When Al2O3 (α, monocrystalline fused abrasive grain, 12 grit) is measured, the Knoop hardness is 22.4 GPa. Researchers measured Y2O3 (Ia-3, bixbyite) and found that its Knoop hardness is 8 GPa. Researchers measured LiTaO3 ((11-20) face, long edge of indenter along [01-10], along [01-10], 298 K) and found that its Knoop hardness is 7.75 GPa. Researchers measured Si3N4 (polycrystal, vapour-grown, crystalline, 100 g load) and found that its Knoop hardness is 25.2 GPa. When Y2O3 is measured, the Knoop hardness is 7.5 GPa. Researchers measured TiC ((100) face, 1123 K) and found that its Knoop hardness is 3.7 GPa. Researchers measured B4C (rhombohedral) and found that its Knoop hardness is 31.4 GPa. Researchers measured TiSi2 (orthorhombic) and found that its Knoop hardness is 8.8 GPa. Researchers measured Zn (P63/mmc, hcp, maximum over indenter orientations and crystal faces) and found that its Knoop hardness is 0.44 GPa. When B4.3C (HK0.1, surface parallel to c, 298 K) is measured, the Knoop hardness is 33.8 GPa. Researchers measured B4C (rhombohedral, approximate) and found that its Knoop hardness is 27 GPa. Researchers measured C (diamond) and found that its Knoop hardness is 103 GPa. When Si3N4 (ceramic, hot pressed) is measured, the Knoop hardness is 17.2 GPa. Researchers measured Al2SiO4F2 (topaz) and found that its Knoop hardness is 12.5 GPa. When C (graphite) is measured, the Knoop hardness is 0.12 GPa. Researchers measured Al2O3 (ceramic, 99.5% Al2O3, 1000 g load, 298 K) and found that its Knoop hardness is 14.7 GPa. When LiNbO3 ((11-20) face, long edge of indenter along [01-10], along [01-10], 298 K) is measured, the Knoop hardness is 5.7 GPa. When C (Fd-3m, diamond, 100 g load) is measured, the Knoop hardness is 78 GPa. When B4C (approximate value) is measured, the Knoop hardness is 27 GPa. Researchers measured Al23O27N5 (ceramic, load 0.98 N) and found that its Knoop hardness is 16.3 GPa. Researchers measured BN (F-43m, cubic (sphalerite, c-BN)) and found that its Knoop hardness is 45 GPa. When TiB2 (P6/mmm, AlB2 type) is measured, the Knoop hardness is 31.87 GPa. When SiC is measured, the Knoop hardness is 27 GPa. When SiC (ceramic, 1 kg load, hot pressed at 2100 C with 2.5 wt% AlN, 0.5 wt% B4C and surfactant additives, near full density) is measured, the Knoop hardness is 19.6 GPa. Researchers measured V (Im-3m, bcc, maximum over indenter orientations and crystal faces) and found that its Knoop hardness is 1.03 GPa. Researchers measured Si and found that its Knoop hardness is 7.8 GPa. Researchers measured CrN (film, 5.2 um ion-beam-assisted film on high-speed steel, 20 g load) and found that its Knoop hardness is 23.6 GPa. Researchers measured GaAs and found that its Knoop hardness is 7.5 GPa. When TbB6 (polycrystal, load 980 mN) is measured, the Knoop hardness is 17.95 GPa. Researchers measured BN (polycrystal, hexagonal, pyrolytic (CVD), textured) and found that its Knoop hardness is 1.5 GPa. Researchers measured MgAl2O4 (100 gm load, approximate average over grain sizes, 298 K) and found that its Knoop hardness is 18 GPa. Researchers measured SiC (ceramic, 3 N load) and found that its Knoop hardness is 28 GPa.